{"formula": "TiB2 (ceramic, hot hardness, 296 K)", "source": "lab-measured", "not stated hardness [GPa]": 25}
{"formula": "ZrB2 (hot hardness, 296 K)", "source": "lab-measured", "not stated hardness [GPa]": 20}